In the laboratory, NiO (face-centred cubic) shows a Néel temperature of 525 K.

In the laboratory, U(Pt0.98Pd0.02)3 (large-moment antiferromagnetic phase, annealed) shows a Néel temperature of 3.8 K.